Measurements on W0.90Re0.10 (Im-3m, A2 (bcc), low-temperature limit, calorimetric) yield a Debye temperature of 375 K.
Measurements on Au (Bloch-Grüneisen fit to resistivity, resistivity) yield a Debye temperature of 175 K.
Measurements on FeS2 (from measurements near half the Debye temperature) yield a Debye temperature of 630 K.
By experiment, one obtains for Cd (P63/mmc, hcp, approximate) a Debye temperature of 200 K.
By experiment, one obtains for Ba8Ni4Ge42 (clathrate, calorimetric) a Debye temperature of 281.5 K.
By experiment, one obtains for In (low-temperature limit, from elastic constants extrapolated to 0 K, elastic, 0 K) a Debye temperature of 111.3 K.
Measurements on C (Fd-3m, diamond) yield a Debye temperature of 1950 K.
Measurements on Mo (from elastic constants, T to 0 K, elastic) yield a Debye temperature of 475 K.
By experiment, one obtains for RbF (Fm-3m, rock salt, Hill average of room-temperature elastic constants, elastic, 295 K) a Debye temperature of 215.1 K.
Measurements on Be (hcp, moderate-temperature value) yield a Debye temperature of 1000 K.
By experiment, one obtains for W2B (calorimetric) a Debye temperature of 373 K.
Measurements on Ti (from low-temperature specific heat, critically selected value, calorimetric) yield a Debye temperature of 425 K.
By experiment, one obtains for Cd (crystalline state) a Debye temperature of 209 K.
Measurements on Ag (fit to heat capacity over a wide temperature range, pre-1926 data, calorimetric) yield a Debye temperature of 215 K.
Measurements on Ba8Ni6Ge40 (diffraction) yield a Debye temperature of 268 K.
Measurements on Fe2O3 (elastic, 298 K) yield a Debye temperature of 641 K.
Measurements on Au (referred to 0 K) yield a Debye temperature of 162.4 K.
By experiment, one obtains for NbNi2Sn (Heusler) a Debye temperature of 206 K.
By experiment, one obtains for MnGeO3 (Pbca, orthopyroxene (enstatite type), from heat capacity between 15.6 and 29 K, calorimetric) a Debye temperature of 230 K.
By experiment, one obtains for Ag (fit where heat capacity is half the Dulong-Petit value, calorimetric) a Debye temperature of 215 K.
By experiment, one obtains for La2Se3 (I-43d, Th3P4-defect structure) a Debye temperature of 347 K.
Measurements on B6As (R-3m, boron carbide type, rhombohedral, elastic) yield a Debye temperature of 940 K.
Measurements on Cd (calorimetric) yield a Debye temperature of 172 K.
By experiment, one obtains for Zr (calorimetric) a Debye temperature of 310 K.